In the laboratory, Ba8Ti3Nb4O24 (P63/mcm, 8H perovskite) shows a unit cell of a = 10.068 Å, c = 18.917 Å.
According to lab measurements, TiAl (P4/mmm, CuAu type) has a unit cell of c = 4.062 Å.
In the laboratory, HfCe2Se5 (orthorhombic) shows a unit cell of a = 11.886 Å, b = 7.654 Å, c = 8.429 Å.
In the laboratory, GaAs (300 K) shows a unit cell of a = 5.65 Å.
In the laboratory, TiNiSn (F-43m, half-Heusler) shows a unit cell of a = 5.94 Å.
In the laboratory, Al3CuEr (Al3CuHo type) shows a unit cell of a = 4.184 Å, b = 4.112 Å, c = 9.773 Å.
In the laboratory, NpB2 (hexagonal) shows a unit cell of a = 3.165 Å, c = 3.975 Å.
According to lab measurements, BaMo6S8 (powder, Chevrel phase, triclinic, 19 K) has a unit cell of a = 6.698 Å, b = 6.654 Å, c = 6.569 Å.
In the laboratory, RbCsZnCl4 shows a unit cell of a = 9.567 Å, b = 7.347 Å, c = 12.707 Å.
According to lab measurements, Na (Im-3m, bcc) has a unit cell of a = 4.25 Å.
In the laboratory, Nd(Nd0.03Fe0.81Mo0.16)12 shows a unit cell of a = 8.591 Å, c = 4.791 Å.
According to lab measurements, BaTiO3 (tetragonal, 273 K) has a unit cell of a = 3.991 Å, c = 4.034 Å.
According to lab measurements, Fe (δ, bcc, phase stable above 1400 C) has a unit cell of a = 2.94 Å.
In the laboratory, PrB6 (polycrystal) shows a unit cell of a = 4.134 Å.
In the laboratory, YSiO2N (H'-phase, α-wollastonite type, monoclinic (pseudo-hexagonal)) shows a unit cell of a = 7.012 Å, b = 12.168 Å, c = 18.202 Å.
In the laboratory, HfH2 (tetragonal, face-centred tetragonal cell, 298 K) shows a unit cell of a = 4.882 Å.